{"formula": "Fe7Pr (relative to sodium nitroprusside, for Fe, 270 K)", "source": "lab-measured", "isomer shift [mm/s]": 0.2}
{"formula": "Pd (dilute Au impurity in host, extrapolated to zero Au content, relative to Au metal, for Au, 4.2 K)", "source": "lab-measured", "isomer shift [mm/s]": 2.4}
{"formula": "Fe2O3 (film, hematite, against alpha-Fe, sample A1, for Fe, 298 K)", "source": "lab-measured", "isomer shift [mm/s]": 0.36}
{"formula": "EuSm2S4 (151Eu, Eu2+, against Eu2O3, for Eu, 298 K)", "source": "lab-measured", "isomer shift [mm/s]": -12.6}